Laboratory data

In the laboratory, B (R-3m, at 650 nm, beta-rhombohedral, 298 K) shows an extinction coefficient of 0.35.

According to lab measurements, Se (amorphous, at 257.3 nm, glassy) has an extinction coefficient of 1.3.

According to lab measurements, Cu (film, at 460 nm) has an extinction coefficient of 2.3.

In the laboratory, Ag (at 196 nm, bulk sample) shows an extinction coefficient of 1.

In the laboratory, Si3N4 (amorphous, at 206.6 nm) shows an extinction coefficient of 0.1.

According to lab measurements, Cu (film, at 190 nm) has an extinction coefficient of 1.4.

According to lab measurements, CrSi2 (film, at 590.4 nm, polycrystalline film) has an extinction coefficient of 2.3.

In the laboratory, Al (at 638 nm, in ultra-high vacuum) shows an extinction coefficient of 7.9.

In the laboratory, Ge2Sb2Te5 (amorphous, film, at 780 nm, 298 K) shows an extinction coefficient of 1.1.

According to lab measurements, C (Fd-3m, at 124 nm, diamond) has an extinction coefficient of 1.3.

According to lab measurements, InAs (F-43m, at 826.6 nm, zincblende) has an extinction coefficient of 0.43.

According to lab measurements, Zr (film, at 633 nm, sputtered 300 nm film) has an extinction coefficient of 3.3.

In the laboratory, W (at 124 nm) shows an extinction coefficient of 1.3.

In the laboratory, PbS (at 91.83 nm) shows an extinction coefficient of 0.72.

According to lab measurements, Pd2Si (at 12398 nm, hexagonal, along c) has an extinction coefficient of 31.

In the laboratory, Ir (at 12398 nm) shows an extinction coefficient of 61.